Li2EuGeS4
Band gap: 2.54 eV

Li2BaGeSe4
Band gap: 2.4 eV